Measured properties

## Ca2VO4Cl (Pbcm, spodiosite, directly measured density)
Lab-measured results
density: 3.06 g/cm³

## Al2O3 (R-3c, ceramic, α, translucent sintered tube, lightly doped with MgO, Y2O3, La2O3, ZnO)
Lab-measured results
density: 3.987 g/cm³